Reported measurements

[lab-measured] Cu (annealed): Poisson's ratio = 0.35
[lab-measured] Cu (commercial purity): Poisson's ratio = 0.324
[lab-measured] SiC (α, wurtzite): Poisson's ratio = 0.16
[lab-measured] Ni: Poisson's ratio = 0.34
[lab-measured] RbBr (Fm-3m, rock salt, Hill average of single-crystal constants, 295 K): Poisson's ratio = 0.298
[lab-measured] PbCl2 (orthorhombic, Hill average of single-crystal constants, 298 K): Poisson's ratio = 0.342
[lab-measured] Pt0.678Rh0.322 (20 wt% Rh, 673 K): Poisson's ratio = 0.351
[lab-measured] TiB2 (polycrystal, purity > 98%, 296 K): Poisson's ratio = 0.11
[lab-measured] Si3N4 (ceramic): Poisson's ratio = 0.235
[lab-measured] Au (polycrystal, 99.99% pure, wrought, annealed): Poisson's ratio = 0.42
[lab-measured] Au (polycrystal, 99.99% pure): Poisson's ratio = 0.42
[lab-measured] Fe (99.97% purity): Poisson's ratio = 0.28
[lab-measured] Co58Ta7B35 (amorphous): Poisson's ratio = 0.315
[lab-measured] ThO2 (cubic): Poisson's ratio = 0.28
[lab-measured] TeO2 (tetragonal, Hill average from single-crystal constants, 298 K): Poisson's ratio = 0.314
[lab-measured] Eu (polycrystal, 300 K): Poisson's ratio = 0.25